BaSO4 (barite, 298 K) by measurement -> elastic constant C23 28.9 GPa
MgSiO3 (orthorhombic perovskite) by measurement -> elastic constant C23 139 GPa
Mg2SiO4 (forsterite, 1200 K) by measurement -> elastic constant C23 66.6 GPa
Mg1.82Fe0.18SiO4 (olivine, 298 K) by measurement -> elastic constant C23 78.5 GPa
Mg1.8Fe0.2SiO4 (olivine, 1500 K) by measurement -> elastic constant C23 66.4 GPa
CaSO4(H2O)2 (gypsum, 298 K) by measurement -> elastic constant C23 24.2 GPa
FeSO4(H2O)7 (monoclinic, 298 K) by measurement -> elastic constant C23 17.2 GPa
MgSiO3 (enstatite, orthorhombic, adiabatic, 298 K) by measurement -> elastic constant C23 53 GPa
LiGaO2 by measurement -> elastic constant C23 31 GPa
Ga (orthorhombic) by measurement -> elastic constant C23 31 GPa
Fe2SiO4 (700 K) by measurement -> elastic constant C23 94.8 GPa
BaMgF4 (293 K) by measurement -> elastic constant C23 35.8 GPa
Mg1.86Fe0.14SiO4 (olivine, 298 K) by measurement -> elastic constant C23 75.6 GPa
U (alpha, 293 K) by measurement -> elastic constant C23 107.64 GPa
U (α (orthorhombic)) by measurement -> elastic constant C23 108 GPa
Mn2SiO4 (olivine, 298 K) by measurement -> elastic constant C23 92 GPa
MgSiO3 (orthorhombic perovskite, orthorhombic axes, Pbnm setting, 298 K) by measurement -> elastic constant C23 139 GPa